HfOs2 has a band gap of 0 eV. It is a metal. NpOs2 has no band gap: it is a metal.